Reported measurements

By experiment, one obtains for SiO2 (amorphous, vitreous silica, fused silica with about 0.12 wt% hydroxyl, K exchanged in, for K, 633 to 713 K) an activation energy of ionic conduction of 32 kcal/mol.